When PbFe0.5Nb0.5O3 is measured, the ferroelectric Curie temperature is 380 K.
When CuO (monoclinic) is measured, the ferroelectric Curie temperature is 230 K.